Experimental results

- Si (3rd Td site configuration, for Fe-B pair): defect level above the valence band (lab-measured) 0.53 eV
- Cd0.8Zn0.2Te (deep acceptor, doubly negative vacancy, possibly with an impurity, for Cd vacancy): defect level above the valence band (lab-measured) 0.78 eV
- GaAs (acceptor (-/0), muonium at T site, for Mu): defect level above the valence band (lab-measured) 0.54 eV
- Si (acceptor (0/-), for Pt): defect level above the valence band (lab-measured) 0.89 eV
- SiC (film, 4H, deep boron (D-center), boron-vacancy complex, for B): defect level above the valence band (lab-measured) 0.54 eV
- InP (film, deep acceptor, Co3+/Co2+ transition, for Co): defect level above the valence band (lab-measured) 0.32 eV
- Si (hole trap, seen in n-type Si, for FeH pair (interstitial Fe + H)): defect level above the valence band (lab-measured) 0.31 eV
- Si (acceptor, hole trap H2, n-type Czochralski, for carbon-oxygen-hydrogen complex): defect level above the valence band (lab-measured) 0.36 eV
- Si (for Fe): defect level above the valence band (lab-measured) 0.4 eV
- Si (for Be): defect level above the valence band (lab-measured) 0.42 eV
- Si (donor, for Fe-B pair): defect level above the valence band (lab-measured) 0.1 eV
- InAs (acceptor, for Sn): defect level above the valence band (lab-measured) 0.01 eV
- Si (acceptor, atomic configuration uncertain, for Cu): defect level above the valence band (lab-measured) 0.24 eV
- Ge (acceptor, first ionization level (E1), for Co): defect level above the valence band (lab-measured) 0.25 eV
- Si (for Cu complex (1014 meV photoluminescence centre)): defect level above the valence band (lab-measured) 0.1 eV
- Si (electron-irradiated p-type, optical threshold, for interstitial-oxygen complex, 21 K): defect level above the valence band (lab-measured) 0.3 eV